compound & method & formation enthalpy [eV/atom] \\
\hline
AuI (298 K) & experiment & 0 \\